Reported measurements

Nd3Co3Ni10B2 (1a site, for Nd, 1.5 K) was studied experimentally, and its ordered moment equals 2 μB. ErCu2Ge2 (low temperature, for Er) was studied experimentally, and its ordered moment equals 8 μB. TbCo3B2 (Cmmm, for Tb, 1.5 K) was studied experimentally, and its ordered moment equals 5.2 μB. As measured, MnCoSi (Pnma, TiNiSi type, approximate, for Mn) is found to have an ordered moment of 3 μB.